Task: give the experimental result for Si (donor, atomic configuration uncertain, for Au).
Answer: defect level above the valence band 0.35 eV

Task: give the experimental result for Ge (first acceptor level, for Hg).
Answer: defect level above the valence band 0.087 eV

Q: What defect level above the valence band has been measured for Ge (diamond, acceptor, for Al)?
A: 0.01 eV.

Task: give the experimental result for GaN (P63mc, wurtzite, acceptor, Ga site, for Mg).
Answer: defect level above the valence band 0.23 eV

Q: What defect level above the valence band has been measured for Ge (acceptor, substitutional, dilute limit, for B)?
A: 0.01 eV.

Q: What defect level above the valence band has been measured for GaAs (double donor, +/++ transition, for As antisite on Ga site, 6 K)?
A: 0.52 eV.

Q: What defect level above the valence band has been measured for SiC (6H, deep donor, V4+/V5+ (D0/D+), quasicubic Si sites, optical threshold, for V)?
A: 1.6 eV.

Task: give the experimental result for Ge (acceptor, singly charged A-, for Mn).
Answer: defect level above the valence band 0.16 eV